Values from experiment

Measurements on Nb3Sn (24.5 at.% Sn, ultrasonic, 300 K) yield an elastic constant C11 of 253.8 GPa.
By experiment, one obtains for Ta (cubic, 298 K) an elastic constant C11 of 260.23 GPa.
Measurements on Ag3AsS3 (R3c, proustite) yield an elastic constant C11 of 56.76 GPa.
By experiment, one obtains for TeO2 an elastic constant C11 of 53.2 GPa.